Laboratory data

composition & method & optical gap [eV] \\
\hline
TiO2 (film, 0.01% Ag-doped, indirect-type Tauc plot, UV-Vis Tauc plot) & experiment & 2.78 \\
SnS (film, orthorhombic, chemical bath deposited, longest deposition time) & experiment & 1.3 \\
TiO2 (I41/amd, film, anatase, polycrystalline film) & experiment & 3.2 \\
SnO2 (film, 3e+20 carriers per cm³, Sb-doped, CVD film) & experiment & 3.8 \\